According to lab measurements, Y has an elastic constant C44 of 24 GPa.
According to lab measurements, Ge (300 K) has an elastic constant C44 of 67 GPa.
According to lab measurements, BaTiO3 (tetragonal) has an elastic constant C44 of 55 GPa.
In the laboratory, AgBr shows an elastic constant C44 of 7.3 GPa.
According to lab measurements, BeO (bromellite, 298 K) has an elastic constant C44 of 153 GPa.
According to lab measurements, CaO (300 K) has an elastic constant C44 of 80 GPa.
In the laboratory, W (Im-3m, bcc, 298 K) shows an elastic constant C44 of 151 GPa.
According to lab measurements, Fe2SiO4 (fayalite, average of four dynamical data sets, 298 K) has an elastic constant C44 of 32 GPa.
According to lab measurements, AlSb (cubic) has an elastic constant C44 of 41 GPa.
In the laboratory, NaI (Fm-3m, rock salt) shows an elastic constant C44 of 7.2 GPa.
According to lab measurements, CdS (greenockite, constant electric field, 298 K) has an elastic constant C44 of 15 GPa.
According to lab measurements, Cu (0 K) has an elastic constant C44 of 82 GPa.
According to lab measurements, ZnO (P63mc, wurtzite) has an elastic constant C44 of 39 GPa.
In the laboratory, GaAs (cubic, adiabatic, 298 K) shows an elastic constant C44 of 59 GPa.
According to lab measurements, MnO (400 K) has an elastic constant C44 of 78 GPa.
In the laboratory, CdSe (hexagonal, point group 6mm) shows an elastic constant C44 of 13 GPa.
In the laboratory, Ag shows an elastic constant C44 of 44 GPa.
In the laboratory, CoO (Fm-3m, NaCl structure) shows an elastic constant C44 of 84 GPa.
According to lab measurements, UO2 (uraninite, 298 K) has an elastic constant C44 of 60 GPa.
In the laboratory, AgBr (Fm-3m, NaCl type, 300 K) shows an elastic constant C44 of 7.2 GPa.
According to lab measurements, CsI (298 K) has an elastic constant C44 of 6.3 GPa.
In the laboratory, Ag (cubic, 298 K) shows an elastic constant C44 of 46 GPa.
According to lab measurements, CaMg2 (hexagonal, adiabatic, 298 K) has an elastic constant C44 of 18 GPa.
According to lab measurements, NiAl (Pm-3m, B2, 1173 K) has an elastic constant C44 of 88 GPa.